Table 3. Bandgap of some solids
Material	E_g (eV)
Dy₂O₂Bi	0
lead hexaferrite (PbFe₁₂O₁₉)	2.3